## Eu2O3 (at 589 nm, B-type, only one index listed)
Measured results
refractive index: 2.07